As measured, Nd (powder, from chi*T at this temperature, for Nd, 293 K) is found to have an effective paramagnetic moment of 3.56 μB.
As measured, RbCuAl(PO4)2 (P21/c, from Curie constant, for Cu) is found to have an effective paramagnetic moment of 1.87 μB.
SmNiSi2 (Cmcm, CeNiSi2 type, for Sm) was studied experimentally, and its effective paramagnetic moment equals 0.88 μB.
As measured, DyRh2Si2 (for Dy) is found to have an effective paramagnetic moment of 10.6 μB.